composition, source, bulk modulus [GPa]
"LiBr (Fm-3m, rock salt, isothermal, from single-crystal elastic constants, 300 K)", lab-measured, 23.83
"NaI (Fm-3m, rocksalt, isothermal, from compiled elastic constants, 298 K)", lab-measured, 14.91